{"formula": "Ag (visible light)", "source": "experimental", "reflectance [%]": 95}
{"formula": "C (P63/mmc, at 450 nm, graphite, in the basal plane)", "source": "experimental", "reflectance [%]": 19}
{"formula": "Bi2S3 (bismuthinite, white light, natural mineral, mean value)", "source": "experimental", "reflectance [%]": 45.4}
{"formula": "CaMn2O4 (at 470 nm, marokite, minimum of anisotropic reflectance, polished section)", "source": "experimental", "reflectance [%]": 17.4}
{"formula": "Ag2FeSnS4 (I-42m, at 400 nm, hocartite, R1 polarisation; natural, some Zn on Fe site)", "source": "experimental", "reflectance [%]": 27}
{"formula": "CuSbS2 (chalcostibite, white light (3050 K source), relative to pyrite 54.5%, mean over orientations, 298 K)", "source": "experimental", "reflectance [%]": 40}
{"formula": "Al (film, at 10000 nm)", "source": "experimental", "reflectance [%]": 98.1}
{"formula": "Te (at 640 nm, tellurium, R2 of bireflectance pair, polished section)", "source": "experimental", "reflectance [%]": 66.2}
{"formula": "Si (at 619.9 nm)", "source": "experimental", "reflectance [%]": 35.1}
{"formula": "Rh (film, at 650 nm, freshly evaporated opaque film)", "source": "experimental", "reflectance [%]": 81.1}
{"formula": "CuNiSbS3 (P212121, at 640 nm, lapieite, R1, polished section)", "source": "experimental", "reflectance [%]": 34.8}
{"formula": "Au (film, at 397 nm)", "source": "experimental", "reflectance [%]": 40.6}
{"formula": "Ag (at 1000 nm, polished, fresh surface)", "source": "experimental", "reflectance [%]": 99.4}
{"formula": "Au (at 589 nm, polished mineral surface, in air)", "source": "experimental", "reflectance [%]": 86}
{"formula": "Be (at 400 nm, smooth surface, 298 K)", "source": "experimental", "reflectance [%]": 38}
{"formula": "FeAs2 (at 700 nm, löllingite, minimum)", "source": "experimental", "reflectance [%]": 49}
{"formula": "NaNO3 (at 22000 nm, along c)", "source": "experimental", "reflectance [%]": 1.7}
{"formula": "NiSb (P63/mmc, at 700 nm, breithauptite, R1 of anisotropic section)", "source": "experimental", "reflectance [%]": 58}
{"formula": "Pd6SnTe2 (I4/mmm, at 650 nm, kojonenite, natural grain, Ro, in the basal plane)", "source": "experimental", "reflectance [%]": 63.9}
{"formula": "NiO (at 21300 nm, reststrahlen peak maximum, 298 K)", "source": "experimental", "reflectance [%]": 91}
{"formula": "Pb4Bi6S13 (at 580 nm, cannizzarite, R1, lower of two polarisations, natural mineral)", "source": "experimental", "reflectance [%]": 48.2}
{"formula": "Te (at 600 nm, approximate)", "source": "experimental", "reflectance [%]": 49}
{"formula": "Ge (amorphous, at 250 nm, typical value, 298 K)", "source": "experimental", "reflectance [%]": 48}
{"formula": "ZnCr2O4 (Fd-3m, at 470 nm, zincochromite, spinel)", "source": "experimental", "reflectance [%]": 12.2}
{"formula": "Cu2FeSnS4 (at 400 nm, stannite, mean of natural samples, unpolarised light)", "source": "experimental", "reflectance [%]": 21.4}
{"formula": "PbMoO4 (at 530 nm, wulfenite, along c)", "source": "experimental", "reflectance [%]": 16.5}
{"formula": "Pt (at 400 nm, native platinum mineral, mean of measurements)", "source": "experimental", "reflectance [%]": 56.6}
{"formula": "CuFeSe2 (at 470 nm, eskebornite, R'e, apparent extraordinary ray, may be oblique to c, along c)", "source": "experimental", "reflectance [%]": 20.4}
{"formula": "UO2 (uraninite, rounded value)", "source": "experimental", "reflectance [%]": 17}
{"formula": "Cu (at 248 nm)", "source": "experimental", "reflectance [%]": 36.6}
{"formula": "CaWO4 (I41/a, at 1000 nm, scheelite, unpolarised, mean over many measurements of natural mineral)", "source": "experimental", "reflectance [%]": 11.3}
{"formula": "Al (film, at 1500 nm, freshly evaporated opaque film)", "source": "experimental", "reflectance [%]": 97.4}